## Na0.804WO3 (second run, along [100], 537 K)
Measured results
thermal conductivity: 0.187 W/(cm K)